Measured properties

When Ru0.5Pd0.5Sb3 (Im-3, 1.8e+20 carriers per cm³, skutterudite, p-type, 298 K) is measured, the hole mobility is 74 cm²/(V s). When AlSb (F-43m, zincblende, approximate, doping below 1e15 cm-3, 300 K) is measured, the hole mobility is 450 cm²/(V s). When Ge (intrinsic, drift, 298 K) is measured, the hole mobility is 1800 cm²/(V s). Researchers measured Ge (Fd-3m, diamond, drift, 300 K) and found that its hole mobility is 1900 cm²/(V s). When Al0.62Ga0.38Sb (p-type, 1e17 to 1e18 cm-3, 300 K) is measured, the hole mobility is 264 cm²/(V s). Researchers measured Hg0.71Cd0.29Te (film, 7.5e+15 carriers per cm³, p-type as-grown MBE layer, (111)B orientation, Hall, 30 K) and found that its hole mobility is 870 cm²/(V s). Researchers measured Pb0.95Eu0.05Se (film, 8.3e+16 carriers per cm³, p-type, epilayer on BaF2, Se enriched, Hall coefficient at 1 T, Hall, 300 K) and found that its hole mobility is 130 cm²/(V s). When InP (film, 1.7e+15 carriers per cm³, p-type epitaxial layer grown with Tm2O3 admixture in melt, Hall, 300 K) is measured, the hole mobility is 127 cm²/(V s). Researchers measured GaSb (F-43m, 1e+19 carriers per cm³, zincblende, approximate, doping about 1e19 cm-3, 77 K) and found that its hole mobility is 1000 cm²/(V s). When GaN (film, 1e+14 carriers per cm³, cubic, p-type, not intentionally doped, Hall, 298 K) is measured, the hole mobility is 150 cm²/(V s). When CuInSe2 (film, 1e+18 carriers per cm³, p-type, sputtered, Cu:In:Se = 24.4:26.6:49) is measured, the hole mobility is 6.1 cm²/(V s). When C (diamond, Hall, 500 K) is measured, the hole mobility is 500 cm²/(V s).